Measured properties

NbN | experimental | microindentation hardness 13.72 GPa
ScSi (load 0.5-1.0 N, 293 K) | experimental | microindentation hardness 10.05 GPa